As measured, ZnSe (crystalline ZnSe on GaAs(100), with GaAs) is found to have a size of the valence band offset of 1.25 eV.
ZnSe (Ge overlayer on f substrate, with Ge, Ge's edge is higher) was studied experimentally, and its size of the valence band offset equals 1.4 eV.
As measured, Al2O3 (film, on H-terminated p-Si(100), with Si, Si's edge is higher) is found to have a size of the valence band offset of 3.03 eV.
As measured, ZnTe (amorphous Ge on cleaved ZnTe, with Ge, Ge's edge is higher) is found to have a size of the valence band offset of 0.95 eV.
Si ((001) face, with SrTiO3) was studied experimentally, and its size of the valence band offset equals 2.12 eV.
As measured, ZnO0.7S0.3 (film, with CuIn0.7Ga0.3Se2, CuIn0.7Ga0.3Se2's edge is higher) is found to have a size of the valence band offset of 1.8 eV.
InN (film, N-polar interface, includes polarization dipole, with GaN, InN's edge is higher) was studied experimentally, and its size of the valence band offset equals 0.5 eV.
As measured, SiO2 (amorphous, film, with (Al0.14Ga0.86)2O3, (Al0.14Ga0.86)2O3's edge is higher) is found to have a size of the valence band offset of 1.6 eV.
As measured, GaN (P63mc, film, (0001) face, wurtzite, with AlN, GaN's edge is higher) is found to have a size of the valence band offset of 0.8 eV.
As measured, CdS ((100) face, crystalline CdS on InP(100), with InP) is found to have a size of the valence band offset of 0.77 eV.
SiH0.1 (amorphous, film, hydrogenated amorphous heterojunction, both deposition orders, with SiO1.9H0.09, SiH0.1's edge is higher) was studied experimentally, and its size of the valence band offset equals 4.1 eV.
As measured, ZrO2 (amorphous, film, ultrathin evaporated ZrO2 on Si(001), with Si, Si's edge is higher) is found to have a size of the valence band offset of 3.15 eV.